Reported measurements

[measured] CdS (at 600 nm, hexagonal, 6mm, in the basal plane): refractive index = 2.5
[measured] CoSeO4(H2O)6 (at 589 nm, monoclinic, single value listed): refractive index = 1.5